Laboratory data

[experimental] MgGa2: melting point = 285 °C
[experimental] Pt (approximate): melting point = 1764 °C
[experimental] Zr: melting point = 1857 °C
[experimental] Ag2S (Pm-3m, α, CsCl type): melting point = 825 °C
[experimental] TaC (face-centred cubic): melting point = 3880 °C
[experimental] Ni5P2: melting point = 1185 °C
[experimental] OsO4 (monoclinic, colourless form): melting point = 39.5 °C
[experimental] PbNd2Te4 (incongruent): melting point = 950 °C
[experimental] Na2S(H2O)5.5 (congruent): melting point = 97.5 °C
[experimental] YC2 (cubic, congruent): melting point = 2300 °C
[experimental] Ti5P3 (congruent): melting point = 2100 °C
[experimental] K7.2Er3.6(SO4)9 (congruent): melting point = 1060 °C
[experimental] ZnO (approximate): melting point = 1975 °C
[experimental] LiGd(MoO4)2 (I41/a, scheelite): melting point = 1035 °C
[experimental] GaAs: melting point = 1235 °C
[experimental] SnTe: melting point = 806 °C
[experimental] Pb(Mg0.2167Nb0.4333Ti0.35)O3 (perovskite, approximate): melting point = 1288 °C
[experimental] Zn(ClO4)2(H2O)6: melting point = 106 °C
[experimental] Te (α): melting point = 450 °C
[experimental] Ni(NO3)2(H2O)6 (monoclinic, incongruent, loses water to trihydrate): melting point = 56.7 °C
[experimental] Ga (α): melting point = 29.76 °C
[experimental] SO3: melting point = 30 °C
[experimental] ZrSi (high-temperature phase): melting point = 2210 °C
[experimental] LiYF4 (I41/a, scheelite, Nd-doped laser crystal): melting point = 825 °C
[experimental] GaI3 (congruent): melting point = 213 °C
[experimental] CuCl2: melting point = 620 °C
[experimental] SmBr3 (Cmcm, PuBr3 type): melting point = 640 °C
[experimental] S (S8 molecular solid): melting point = 113 °C
[experimental] KPbBP2O8 (tetragonal, congruent): melting point = 865 °C
[experimental] Zr (approximate): melting point = 1850 °C
[experimental] Pd (rounded to nearest 10 C): melting point = 1550 °C
[experimental] ErI3: melting point = 1000 °C